Experimental results

BaSiNb10O19 (P63) by measurement -> unit cell a = 7.777 Å, c = 14.51 Å
CoMnSnO4 (Fd-3m, spinel) by measurement -> unit cell a = 8.68 Å
Dy6Mn23H23 by measurement -> unit cell a = 12.898 Å
Th0.92Ce0.08O2 (Fm-3m, powder, fluorite, 293 K) by measurement -> unit cell a = 5.588 Å
AuSn4 (PtSn4 type, oC20) by measurement -> unit cell a = 6.502 Å, b = 6.543 Å, c = 11.705 Å
Rb2Pt(CN)4(FHF)0.38 (body-centered tetragonal) by measurement -> unit cell a = 12.66 Å, c = 5.58 Å
Ga (orthorhombic, 298 K) by measurement -> unit cell a = 4.52 Å, b = 7.66 Å, c = 4.53 Å
Cu3SnS4 (I-42m, film, kuramite) by measurement -> unit cell a = 5.42 Å, c = 10.86 Å
ZnMn2O4 (tetragonally distorted spinel, face-centred pseudo-cubic cell, 1073 K) by measurement -> unit cell a = 8.1 Å, c = 9.35 Å
Be2Ta (Fd-3m, C15) by measurement -> unit cell a = 6.507 Å
Ag2Cd3 (cubic, 52 atoms per cell) by measurement -> unit cell a = 9.99 Å
Ga2S3 (α (mC20)) by measurement -> unit cell a = 11.14 Å, b = 6.41 Å, c = 7.04 Å